By experiment, one obtains for SbNbO4 (stibiocolumbite) a unit cell of a = 5.559 Å, b = 11.79 Å, c = 4.929 Å.
Measurements on NiTe2 (Pa-3, pyrite, synthesized under high pressure) yield a unit cell of a = 6.374 Å.
By experiment, one obtains for ZnPS3 (monoclinic) a unit cell of a = 5.96 Å.
By experiment, one obtains for Zn2In2S5 (R3m, IIIa, 300 K) a unit cell of a = 3.85 Å, c = 46.27 Å.
By experiment, one obtains for K4CdCl6 (R-3c) a unit cell of c = 14.9 Å.
Measurements on LaFeO3 (orthorhombic perovskite, Pbnm setting, 298 K) yield a unit cell of a = 5.556 Å, b = 5.565 Å, c = 7.862 Å.
Measurements on CoSe2 (Pa-3, trogtalite) yield a unit cell of a = 5.87 Å.
By experiment, one obtains for Fe (Fm-3m, γ, fcc, A1, high-temperature phase, stable above 1184 K) a unit cell of a = 3.647 Å.
Measurements on K0.3WO3 (P63/mcm, hexagonal tungsten bronze) yield a unit cell of a = 7.385 Å, c = 7.513 Å.
By experiment, one obtains for Zr0.85Ca0.15O1.85 (Fm-3m, cubic fluorite, quenched from 1600 C) a unit cell of a = 5.13 Å.
By experiment, one obtains for Cu2ZnSiS4 (wurtz-stannite, 300 K) a unit cell of a = 7.435 Å, b = 6.396 Å, c = 6.135 Å.
By experiment, one obtains for Si3N4 (α) a unit cell of c = 5.615 Å.
By experiment, one obtains for Dy4S3(Si2O7) (tetragonal) a unit cell of c = 13.597 Å.
By experiment, one obtains for Ca(Gd0.5Nb0.5)O3 (monoclinic perovskite) a unit cell of a = 4.03 Å, b = 4.04 Å, c = 4.03 Å.
By experiment, one obtains for MoO2 (monoclinic) a unit cell of a = 5.608 Å, b = 4.842 Å, c = 5.517 Å.
Measurements on Pb2Sr2.24Nd0.76Cu3O8 yield a unit cell of a = 5.435 Å, b = 5.463 Å, c = 15.817 Å.
Measurements on Sr10(VO4)6F2 (P63/m, apatite) yield a unit cell of a = 10.006 Å.
By experiment, one obtains for Pm (hcp) a unit cell of a = 3.65 Å, c = 11.65 Å.
Measurements on Pb3Fe2(PO4)4 (monoclinic) yield a unit cell of a = 9.007 Å, b = 9.057 Å, c = 9.306 Å.
By experiment, one obtains for LiH (Fm-3m, rock-salt, deuteride, 6LiD isotopic composition, 298 K) a unit cell of a = 4.071 Å.
Measurements on Rb2MnCl4 (I4/mmm, K2NiF4 type, listed as low-temperature structure) yield a unit cell of a = 5.05 Å, c = 16.18 Å.
By experiment, one obtains for Ni2MnSb (Fm-3m, L21, 298 K) a unit cell of a = 6.004 Å.
By experiment, one obtains for LaCo5P3 a unit cell of a = 3.651 Å, b = 11.573 Å, c = 11.459 Å.
By experiment, one obtains for (SnSe)1.143VSe2 (film, misfit layer, VSe2 sublattice) a unit cell of a = 3.414 Å.
By experiment, one obtains for FePt (P4/mmm, polycrystal, L1_0, phase in Fe65Pt15Zr3B17 ribbon annealed at 600 C) a unit cell of a = 3.854 Å, c = 3.713 Å.
By experiment, one obtains for Cu2AsO4(OH) (olivenite, P21/n setting, a-axis unique, alpha = 90.0 deg) a unit cell of a = 8.615 Å, b = 8.24 Å, c = 5.953 Å.
Measurements on K2Te (Fm-3m, C1) yield a unit cell of a = 8.148 Å.
Measurements on NbSe2Cl2 (triclinic) yield a unit cell of a = 6.538 Å, b = 7.261 Å, c = 6.35 Å.
By experiment, one obtains for B14.7P0.3 (rhombohedral, boron carbide type) a unit cell of a = 5.83 Å, c = 11.71 Å.
Measurements on Ca2B6O11(H2O)5 (colemanite) yield a unit cell of a = 8.743 Å, b = 11.264 Å, c = 6.102 Å.
By experiment, one obtains for PbBi2Ta2O9 (Bi4Ti3O12-related layered perovskite, pseudo-tetragonal subcell) a unit cell of a = 3.88 Å, c = 25.3 Å.
By experiment, one obtains for TbI3 (hexagonal) a unit cell of a = 7.526 Å, c = 20.838 Å.